Measured properties

According to lab measurements, (Nb0.4Mo0.6)0.99Fe0.01 (Im-3m, bcc) has a Curie-Weiss temperature of -9 K. According to lab measurements, Zn1.2Mn1.6Sn0.2O4 (I41/amd, hausmannite type, tetragonal) has a Curie-Weiss temperature of -400 K. In the laboratory, Pr0.2Y0.8Ni2 (Fd-3m, C15 (MgCu2 type)) shows a Curie-Weiss temperature of -12 K. According to lab measurements, Sc2MnRu2Rh3B2 (approximate) has a Curie-Weiss temperature of -300 K. According to lab measurements, Na0.31CoO2(H2O)1.3 (polycrystal) has a Curie-Weiss temperature of 1.7 K. In the laboratory, NiI2 (83 to 603 K) shows a Curie-Weiss temperature of -42 K. In the laboratory, GdS shows a Curie-Weiss temperature of -98 K. According to lab measurements, CrBr3 has a Curie-Weiss temperature of 47 K. In the laboratory, UCu3.1Ga1.9 (P6/mmm, CaCu5 type, fit above 150 K) shows a Curie-Weiss temperature of -45 K. In the laboratory, YbNiGa (uncertainty 10 K) shows a Curie-Weiss temperature of 0 K. According to lab measurements, Gd0.70Er0.30NiAl has a Curie-Weiss temperature of 44 K. According to lab measurements, MnGa6 has a Curie-Weiss temperature of 420 K. According to lab measurements, Fe0.25Li0.25Ni1.5GeO4 (Fd-3m, spinel) has a Curie-Weiss temperature of 85 K. In the laboratory, MnS (γ) shows a Curie-Weiss temperature of -932 K. In the laboratory, MnAl0.6Fe0.4F5 shows a Curie-Weiss temperature of -122 K. In the laboratory, MnCl2 (Curie-Weiss fit, 13.9 to 300 K) shows a Curie-Weiss temperature of -3.3 K. According to lab measurements, PrIr4P9Ge3 (Im-3, filled skutterudite) has a Curie-Weiss temperature of -0.19 K. In the laboratory, CuCr2Te4 (Fd-3m, spinel) shows a Curie-Weiss temperature of 400 K. According to lab measurements, Dy (hcp) has a Curie-Weiss temperature of 151 K. In the laboratory, TbNiSi2 (Cmcm, CeNiSi2 type) shows a Curie-Weiss temperature of -17 K. In the laboratory, La0.1Y0.9TiO3 (Pnma) shows a Curie-Weiss temperature of 19 K. According to lab measurements, Pd2MnSn has a Curie-Weiss temperature of 201 K. In the laboratory, Ti6O11 (Curie-Weiss fit with temperature-independent term, above the transition up to 500 K) shows a Curie-Weiss temperature of -18 K. According to lab measurements, La12Fe57.5As41 (Pmmn, modified Curie-Weiss fit) has a Curie-Weiss temperature of 128 K. According to lab measurements, Rh1.6Co0.4MnSn (Fm-3m, L2_1 Heusler) has a Curie-Weiss temperature of 606 K.